Reported measurements

| formula | second-harmonic coefficient [pm/V], lab-measured |
|---|---|
| InSb (at 1058 nm, d14) | 520 |
| MgBaF4 (at 1060 nm, d32) | 0.037 |
| InP (F-43m, at 1058 nm, zincblende, d14, relative to KDP d36) | 143.5 |
| NH4H2PO4 (d25) | 0.6 |